Values from experiment

compound & method & zone-centre TO phonon [cm⁻¹] \\
\hline
C (film, diamond, nanocrystalline CVD film) & experiment & 1332 \\
InN (P63mc, film, wurtzite, E1) & experiment & 485 \\
BN (cubic) & experiment & 1060 \\
ScN (film) & experiment & 340 \\
RbI (Fm-3m, NaCl type) & experiment & 77.5 \\
CaF2 & experiment & 270 \\
CuBr (ZnS structure) & experiment & 125 \\
GaN (P63mc, wurtzite, E1, bulk) & experiment & 559 \\
RbCl (Fm-3m, NaCl type) & experiment & 119 \\
GaN (P63mc, wurtzite, E1 (E perpendicular to c)) & experiment & 560 \\
PbSe (Fm-3m, NaCl type, 77 K) & experiment & 44 \\
ZnO (P63mc, film, wurtzite, E1) & experiment & 404 \\